Values from experiment

NbO2 (film, 3d5/2, in mixed niobium oxide film, for Nb) | experimental | core-level binding energy 206.8 eV
PdCl2 (3d5/2, for Pd) | experimental | core-level binding energy 337.3 eV
Sb2S3 (3d5/2, for Sb) | experimental | core-level binding energy 529.3 eV
Pd (3d3/2, for Pd) | experimental | core-level binding energy 340.7 eV
NH4PF6 (2p, for P) | experimental | core-level binding energy 137.3 eV
Cd (4s, for Cd) | experimental | core-level binding energy 108.9 eV
Al2O3 (film, 2p, component in mixed conversion layer after corrosion test, for Al) | experimental | core-level binding energy 74.1 eV
Co2O3 (O 1s, average of database entries, for O) | experimental | core-level binding energy 530.1 eV
Na2Te (3d5/2, for Te) | experimental | core-level binding energy 572.4 eV
Ti (2s, for Ti) | experimental | core-level binding energy 560.7 eV
Na (2s, relative to vacuum level (work function added), for Na) | experimental | core-level binding energy 65.7 eV
Ra (4f7/2, for Ra) | experimental | core-level binding energy 299 eV
Rb (3s, for Rb) | experimental | core-level binding energy 322 eV
As40Se45Sb15 (amorphous, film, Sb 4d, after laser illumination, for Sb) | experimental | core-level binding energy 33.72 eV
Al2O3 ((11-20) face, Al 2p, take-off angle 75 deg, C 1s at 284.8 eV, for Al) | experimental | core-level binding energy 73.9 eV
Dy (4d, spin-orbit pair not separated, for Dy) | experimental | core-level binding energy 153.6 eV
Cu2O (2s, C1s at 285.0 eV, for O) | experimental | core-level binding energy 21.7 eV
LiNi0.79Co0.1Mn0.1Cr0.01O2 (2p3/2, second fitted Cr6+ component, C 1s = 284.6 eV, for Cr) | experimental | core-level binding energy 579 eV
KBr (3d5/2, for Br) | experimental | core-level binding energy 70 eV
Au (4d3/2, for Au) | experimental | core-level binding energy 353.2 eV
Cs11O3 (5p3/2, Cs in Cs11O3 cluster, for Cs) | experimental | core-level binding energy 11.6 eV
Cu2S (S 2p, for S) | experimental | core-level binding energy 161.9 eV
Co (L1, for Co) | experimental | core-level binding energy 926 eV
Cs (5s, for Cs) | experimental | core-level binding energy 22.7 eV
La0.75Sr0.25MnO3 (powder, rhombohedral perovskite, O 1s, lattice O2- peak, C 1s at 284.8 eV, for O) | experimental | core-level binding energy 528.98 eV
Fe (2p1/2, for Fe) | experimental | core-level binding energy 720.3 eV
Mn2O3 (2p3/2, for Mn) | experimental | core-level binding energy 641.4 eV
KI (3s, charging-corrected, relative to vacuum, for K) | experimental | core-level binding energy 37.6 eV
C (monolayer, graphene, C-C bond component, for C) | experimental | core-level binding energy 284 eV
NaI (3s, for I) | experimental | core-level binding energy 1072.7 eV
CuInS2 (film, 3d5/2, In-rich film, for In) | experimental | core-level binding energy 445.4 eV
Cr2S3 (2p3/2, for Cr) | experimental | core-level binding energy 575 eV